Experimental results

By experiment, one obtains for Be5Pd (C15, ordered) a unit cell of a = 5.98 Å.

By experiment, one obtains for Cu2HgI4 (I-42m, β) a unit cell of a = 6.078 Å, c = 12.254 Å.

By experiment, one obtains for Ta (polycrystal, arc melted) a unit cell of a = 3.297 Å.

By experiment, one obtains for KAuCl4 (monoclinic) a unit cell of a = 8.671 Å, b = 6.386 Å, c = 12.268 Å.